Reported measurements

| compound | microindentation hardness [kgf/mm²], experimental |
|---|---|
| TiB2 (Verneuil crystal, before annealing) | 2800 |